Measured properties

## NaCl (halite, 298 K)
Measured results
density: 2.163 g/cm³

## K2CuCl4(H2O)2 (P42/mnm, mitscherlichite)
Measured results
density: 2.418 g/cm³

## MnWO4 (huebnerite, printed as specific gravity)
Measured results
density: 7.12 g/cm³

## BaCO3 (Pnma, witherite)
Measured results
density: 4.31 g/cm³

## PbS (Fm-3m, galena, calculated from X-ray cell)
Measured results
density: 7.6 g/cm³

## Ba3Cu0.4Zn1.2Mn0.4Fe24O41 (P63/mmc, ceramic, Z-type hexaferrite, 298 K)
Measured results
density: 5.37 g/cm³

## GaBr3(NH3) (powder, 298 K)
Measured results
density: 3.11 g/cm³

## Ti (fibre)
Measured results
density: 4.51 g/cm³